Band gap
- Cu2BaGeSe4: 1.88 eV
- BaSn(PO4)2: 3.65 eV